Reported measurements

formula & method & formation enthalpy [kcal/mol] \\
\hline
Ca2SiO4 (298 K) & experiment & -539 \\
SbBr3 (298 K) & experiment & -62 \\
PdS2 & experiment & -19 \\
NaOH(H2O) & experiment & -175.4 \\
MnO2 & experiment & -126 \\
Ba3N2 (298 K) & experiment & -90.6 \\
CsClO4 (298 K) & experiment & -105.81 \\
(NH4)2SO3 (298 K) & experiment & -212 \\